compound	refractive index (experimental)
CaSO4 (Cmcm, at 430.8 nm, anhydrite, greatest principal value)	1.625
SrF2(HF)2.5 (at 589 nm, least principal value)	1.344